Laboratory data

formula	density (lab-measured) [g/cm³]
YMn2Si2 (I4/mmm, powder, ThCr2Si2 type, from lattice constants, 293 K)	5.18
MgO (Fm-3m, periclase, initial bulk density of shock-wave sample)	3.583
Cu(NH3)4(NO3)2 (298 K)	1.91
Fe2SiO4 (olivine)	4.4